Measured properties

composition & method & cohesive energy [kJ/mol] \\
\hline
Si (atomisation enthalpy at 298 K, 298 K) & experiment & 456 \\
Sn (enthalpy of sublimation at 25 C, 298 K) & experiment & 302.3 \\